According to lab measurements, Na4SnBe2Si6O16(OH)4 (soerensenite, specific gravity of mineral) has a density of 2.9 g/cm³.

According to lab measurements, RuSi (cubic, T^4) has a density of 8.3 g/cm³.

In the laboratory, NH4NiCl3(H2O)6 (298 K) shows a density of 1.7 g/cm³.

According to lab measurements, PbS (galena, approximate specific gravity) has a density of 7.4 g/cm³.

In the laboratory, H2O (Fd-3m, ice Ic, 98 K) shows a density of 0.92 g/cm³.

In the laboratory, Fe2B (tetragonal) shows a density of 7.3 g/cm³.

According to lab measurements, Al2SiO5 (andalusite, typical average for mineral) has a density of 3.1 g/cm³.

In the laboratory, HgTe (F-43m, zincblende, calculated from crystal structure) shows a density of 8.1 g/cm³.

In the laboratory, MnSiF6(H2O)6 (hexagonal) shows a density of 1.9 g/cm³.

According to lab measurements, PuSi has a density of 10 g/cm³.

According to lab measurements, Ni (fcc, 293 K) has a density of 8.9 g/cm³.

In the laboratory, BPS4 (α, orthorhombic, calculated from measured lattice parameters) shows a density of 2.1 g/cm³.

According to lab measurements, Ca2Al2SiO7 (gehlenite) has a density of 3 g/cm³.

According to lab measurements, Hg6Cl3O(OH) (Ia-3d, eglestonite, natural mineral specimen) has a density of 8.4 g/cm³.

In the laboratory, Mn3Al2Si3O12 (spessartine, X-ray density, synthetic end member) shows a density of 4.2 g/cm³.

In the laboratory, CoNb2O6 shows a density of 5.6 g/cm³.

According to lab measurements, NO (solid, corrected to 0 K, 0 K) has a density of 1.6 g/cm³.

In the laboratory, Ga9S8Cl11 (P2/m, monoclinic) shows a density of 2.5 g/cm³.

According to lab measurements, Te (listed as specific gravity) has a density of 6.2 g/cm³.

In the laboratory, FeO(OH) (goethite (α), given as specific gravity) shows a density of 4.4 g/cm³.

According to lab measurements, Po (α, 298 K) has a density of 9.2 g/cm³.

According to lab measurements, Ni (polycrystal, commercial purity, 99.6% Ni) has a density of 8.9 g/cm³.

In the laboratory, UO3 (288 to 298 K) shows a density of 7.3 g/cm³.

In the laboratory, Cu2O2(UO2)3(CO3)2(OH)2(H2O)4 (P-1, roubaultite, calculated from X-ray cell) shows a density of 4.7 g/cm³.

According to lab measurements, PbSnO3 has a density of 8.1 g/cm³.

According to lab measurements, NdS2 has a density of 5.3 g/cm³.

In the laboratory, PbSe (300 K) shows a density of 8.1 g/cm³.

In the laboratory, Zr (P63/mmc, hcp, 293 K) shows a density of 6.5 g/cm³.

According to lab measurements, PbBAsO5 has a density of 6.1 g/cm³.

In the laboratory, SrBe0.75Si1.25 (P6/mmm, AlB2 type) shows a density of 3.3 g/cm³.

In the laboratory, C (carbolite) shows a density of 1.5 g/cm³.

In the laboratory, Cu5(SiO3)4(OH)2 (Pbca, shattuckite, calculated from X-ray cell) shows a density of 4.1 g/cm³.